{"formula": "B", "source": "lab-measured", "cohesive energy [kcal/mol]": 134}
{"formula": "Tl (heat of sublimation to atoms at 25 C, 298 K)", "source": "lab-measured", "cohesive energy [kcal/mol]": 43}